Measured properties

According to lab measurements, Na2Al2Si3O10(H2O)2 (natrolite, red light, middle principal value) has a refractive index of 1.48.

In the laboratory, ZnS (at 10000 nm, Irtran 2, 298 K) shows a refractive index of 2.2.

According to lab measurements, Ni (at 10000 nm, 300 K) has a refractive index of 7.59.

According to lab measurements, Ba2NaNb5O15 (at 514.5 nm, orthorhombic, along c, 298 K) has a refractive index of 2.2583.